The band gap of VO2 is about 0.65 eV. What is the band gap of V3Ir? It has none, as it is a metal.